{"formula": "Rb (sublimation enthalpy at 298 K, 298 K)", "source": "experimental", "cohesive energy [kcal/mol]": 20}